When Ca0.45Fe1.55Si2O6 (at 589 nm, clinopyroxene, greatest principal value) is measured, the refractive index is 1.8.

When BaCa2Al6Si9O30(H2O)2 (at 589 nm, armenite, optically uniaxial sample, in the basal plane) is measured, the refractive index is 1.6.

When CaWO4 (at 589 nm, tetragonal, least principal value) is measured, the refractive index is 1.9.

Researchers measured Pt(NH3)6Cl4 (least principal value) and found that its refractive index is 1.7.

When HKMg2B12O21(H2O)9 (C2/c, at 589 nm, kaliborite, least principal value) is measured, the refractive index is 1.5.

When CdS (at 630 nm, hexagonal, class 6mm, in the basal plane) is measured, the refractive index is 2.5.

When CaMg(CO3)2 (R-3, at 589 nm, dolomite, along c, 298 K) is measured, the refractive index is 1.5.

When Na2MgAlF7 (at 589 nm, weberite, least principal value) is measured, the refractive index is 1.3.

When ZnSO4 (at 589 nm, zinkosite, greatest principal value) is measured, the refractive index is 1.7.

Researchers measured BaZrSi3O9 (P-6c2, at 589 nm, bazirite, natural mineral, along c) and found that its refractive index is 1.7.

Researchers measured Si (amorphous, film, hydrogenated, 35% H2) and found that its refractive index is 2.5.

Researchers measured Hg(CN)2 (I-42d, at 589 nm, in the basal plane) and found that its refractive index is 1.6.